Experimental results

composition, source, shear modulus [GPa]
Pb (293 K), measured, 5.5
Pb, measured, 5
"SiO2 (amorphous, fused silica, 1173 K)", measured, 33.8
"U (polycrystal, rolled in α phase at 600 C, 298 K)", measured, 78.6
"Te (polycrystal, trigonal, 293 K)", measured, 15.5
"AlN (ceramic, typical polycrystalline ceramic, density 3.23 g/cm3)", measured, 127
Sr, measured, 6.9
Si (Voigt average of single-crystal constants), measured, 68.1
MgAl2O4 (300 K), measured, 108.2
Pt0.697Ir0.303 (673 K), measured, 88.6
"Mo (Hill average from single-crystal stiffnesses, 77 K)", measured, 125.9
"Cd (angle as printed, along 90°)", measured, 24.6
"Al (polycrystal, cubic)", measured, 26.3
Y3Al5O12, measured, 113
Ni, measured, 88.2
"Er (averaged experimental value referred to 0 K, 0 K)", measured, 31.19